CaF2 (Fm-3m, at 30000 nm, fluorite, polished surface) | experimental | reflectance 78 %
Ag (visible light) | experimental | reflectance 94 %
Mg (film, at 546.2 nm) | experimental | reflectance 84.3 %
Ag3AuTe2 (I4132, at 540 nm, petzite) | experimental | reflectance 38.2 %